Values from experiment

Experiment gives TiC (diffraction) a Debye temperature of 740 K.
Experiments find that Ga (low-temperature limit where available, calorimetric) has a Debye temperature of 325 K.
Experiment gives Ni (at T about half the Debye temperature, calorimetric) a Debye temperature of 440 K.
Experiments find that La0.75Y0.25 (P63/mmc, dhcp) has a Debye temperature of 170 K.
Experiments find that Na (approximate value) has a Debye temperature of 160 K.
Experiment gives Mo a Debye temperature of 450 K.
Experiments find that Nd has a Debye temperature of 159 K.
Experiment gives W (Im-3m, bcc) a Debye temperature of 400 K.
Experiments find that Na8Si46 (clathrate type-I, diffraction) has a Debye temperature of 570 K.
Experiment gives Cu (from data between one third of the Debye temperature and the Debye temperature, resistivity) a Debye temperature of 320 K.
Experiments find that NbNi2Sn (Fm-3m, Heusler) has a Debye temperature of 208 K.
Experiment gives Ti (from data between one third of the Debye temperature and the Debye temperature, resistivity) a Debye temperature of 342 K.
Experiments find that Rb (low-temperature limit, calorimetric, 0 K) has a Debye temperature of 56 K.
Experiment gives Si (diamond, 298 K) a Debye temperature of 692 K.
Experiments find that GaAs has a Debye temperature of 346 K.
Experiments find that Ag (from elastic constants at ordinary temperatures, elastic) has a Debye temperature of 220 K.
Experiment gives LiBr (elastic) a Debye temperature of 248 K.
Experiments find that Nb0.062Mo0.251Re0.202Ru0.374Rh0.110 (P63/mmc, hcp, calorimetric) has a Debye temperature of 393 K.
Experiments find that AuCu3 (low-temperature limit, calorimetric) has a Debye temperature of 285 K.
Experiments find that Au (fit where heat capacity is half the Dulong-Petit value, calorimetric) has a Debye temperature of 170 K.
Experiment gives Sn (limit T to 0 K, calorimetric) a Debye temperature of 199 K.
Experiments find that Ba8Cu6Ge40 (powder, diffraction) has a Debye temperature of 283 K.
Experiment gives Si (fitted to heat capacity near half the Dulong-Petit value, calorimetric) a Debye temperature of 625 K.
Experiment gives Ga (from about half the Debye temperature up to it, calorimetric) a Debye temperature of 240 K.
Experiment gives Co (measured at about half the Debye temperature) a Debye temperature of 445 K.
Experiments find that NbO2 (tetragonal, Hill average from single-crystal constants, elastic, 298 K) has a Debye temperature of 597.1 K.
Experiment gives AgGaTe2 (I-42d, chalcopyrite, 0 K value, calorimetric) a Debye temperature of 182 K.
Experiment gives SiC (6H, 300 K) a Debye temperature of 1200 K.
Experiment gives Fe0.9902Mo0.0098 (minor C, Si, Mn, 0.27% Ni impurities, elastic, 298 K) a Debye temperature of 467 K.
Experiments find that W (low-temperature value, T < theta/100, calorimetric) has a Debye temperature of 400 K.
Experiment gives GaSb (F-43m, zincblende, calorimetric, 100 K) a Debye temperature of 288 K.
Experiments find that Cu (Fm-3m, fcc, from elastic data, elastic) has a Debye temperature of 365 K.